Experimental results

| composition | thermal conductivity [W/(cm K)], experimental |
|---|---|
| Ba (provisional value, 295 K) | 0.184 |
| U (Cmcm, α, 573 K) | 0.314 |
| V (2000 K) | 0.51 |
| BeO (P63mc, ceramic, wurtzite, over 99% pure, 99% dense, 298 K) | 3.1 |
| Bi | 0.0755 |
| Gd (along c, 298 K) | 0.11 |
| Si (pure, 298 K) | 1.48 |
| BeO (712.4 K) | 0.614 |
| W (aged filament, 1600 K) | 1.089 |
| Si (high-resistivity, 1000 ohm cm, 298 K) | 1.45 |
| Pb (298.2 K) | 0.353 |
| InSb (298 K) | 0.165 |